Laboratory data

| formula | bond length [Å], measured |
|---|---|
| CsH3(SeO3)2 (phase I, O(1)-H(1), partially occupied H site, for O-H, 298 K) | 1 |
| Pr2Mn17C1.77 (R-3m, Th2Zn17 type, for Pr-C) | 2.566 |
| ZrNI (for Zr-N) | 2.175 |
| Sn (gray, for Sn-Sn) | 2.8 |